Laboratory data

[measured] LiNbO3 (R3c, ferroelectric, direct, optical absorption): optical gap = 3.78 eV
[measured] Si (amorphous, film, low-pressure CVD, under 1% H, from linear extrapolation of sqrt(eps2), ellipsometry): optical gap = 1.39 eV
[measured] BiOBr (powder, from absorption edge wavelength, nanosheets 20-30 nm thick, UV-Vis diffuse reflectance, 298 K): optical gap = 2.78 eV
[measured] CdS (film, chemical bath deposited, laser annealed, mixed cubic and hexagonal): optical gap = 2.62 eV
[measured] Bi2MoO6 (powder, orthorhombic, direct, nanosheet powder, UV-vis DRS Tauc plot): optical gap = 2.49 eV
[measured] Na0.5Bi0.5TiO3 (ceramic, direct-gap Tauc plot, UV-visible Tauc plot): optical gap = 3.03 eV
[measured] HgCr2Se4 (Fd-3m, spinel, 298 K): optical gap = 0.84 eV
[measured] WO3 (monoclinic, UV-visible reflectance): optical gap = 2.7 eV
[measured] Cs2TeI6 (Fm-3m, approximate, UV-visible diffuse reflectance): optical gap = 1.59 eV
[measured] Cu2FeSnS4 (I-42m, film, stannite, sol-gel with lactic acid, sulfurized, UV-Vis Tauc plot): optical gap = 1.37 eV
[measured] GaAs (amorphous, film, sputtered, near-stoichiometric, approximate, optical absorption): optical gap = 0.94 eV
[measured] ZnO (film, sputtered, O2 flow 0 sccm, annealed 500 C, Tauc plot): optical gap = 3.28 eV